Reported measurements

Ta2O5 (film, anodically formed oxide, 300 K) was studied experimentally, and its density equals 8 g/cm³.
Er2PbS4 (orthorhombic) was studied experimentally, and its density equals 6.616 g/cm³.
TiRh was studied experimentally, and its density equals 8.31 g/cm³.
As measured, NaAlSi3O8 (albite, 298 K) is found to have a density of 2.617 g/cm³.
As measured, HBO2 (P-43n, metaborite, cubic) is found to have a density of 2.47 g/cm³.
As measured, Al2(SO4)3(H2O)18 (monoclinic, 298 K) is found to have a density of 1.69 g/cm³.
K2CuCl4(H2O)2 was studied experimentally, and its density equals 2.392 g/cm³.
(NH4)2S2O8 (298 K) was studied experimentally, and its density equals 2 g/cm³.
SiO2 (amorphous, film, thermal oxide, 298 K) was studied experimentally, and its density equals 2.22 g/cm³.
Ru (approximate, 293 K) was studied experimentally, and its density equals 12.4 g/cm³.
Ca2B5SiO9(OH)5 (howlite, fine-grained aggregate) was studied experimentally, and its density equals 2.58 g/cm³.
As measured, NaBO2 (hexagonal crystals, 298 K) is found to have a density of 2.46 g/cm³.
As measured, BaCa(CO3)2 is found to have a density of 3.65 g/cm³.
Ag8GeS6 (argyrodite) was studied experimentally, and its density equals 6.29 g/cm³.
As measured, Ca(IO3)2 (P21/c, lautarite) is found to have a density of 4.519 g/cm³.
NaF (4 K) was studied experimentally, and its density equals 2.85 g/cm³.
La4Ge3S12 (rhombohedral, X-ray density, 200 K) was studied experimentally, and its density equals 4.372 g/cm³.
Ho7NiI12 (R-3, X-ray density, 293 K) was studied experimentally, and its density equals 6.254 g/cm³.
Li4MnSn2Se7 (monoclinic, calculated from X-ray cell, 100 K) was studied experimentally, and its density equals 4.132 g/cm³.
BaTiSi3O9 (benitoite) was studied experimentally, and its density equals 3.7 g/cm³.
As measured, Zr(SO4)2(H2O)4 (Fddd, zircosulfate, orthorhombic, synthetic) is found to have a density of 2.83 g/cm³.
As measured, MgCl2(H2O)6 (C2/m, bischofite) is found to have a density of 1.585 g/cm³.
As measured, Na2(Al2Si3O10)(H2O)2 (natrolite, specific gravity of mineral) is found to have a density of 2.2 g/cm³.
Cu2O(SO4) (dolerophanite, 298 K) was studied experimentally, and its density equals 4.171 g/cm³.
As measured, Sn2.9Pb0.1Bi2Se6 (orthorhombic, calculated from X-ray cell) is found to have a density of 6.808 g/cm³.
Ca3Si2O4(OH)6 (afwillite, 298 K) was studied experimentally, and its density equals 2.64 g/cm³.
Fe2B(PO4)3 (hexagonal, calculated from X-ray cell) was studied experimentally, and its density equals 3.27 g/cm³.
Pu (γ, high-temperature phase) was studied experimentally, and its density equals 17.14 g/cm³.
As measured, Se (α monoclinic, 293 K) is found to have a density of 4.398 g/cm³.
As measured, Al(OH)3 (gibbsite, at STP) is found to have a density of 2.441 g/cm³.
As measured, Cu8SiS6 (theoretical density from X-ray cell) is found to have a density of 5.2 g/cm³.
MnLa2S4 (monoclinic superstructure, X-ray density) was studied experimentally, and its density equals 4.86 g/cm³.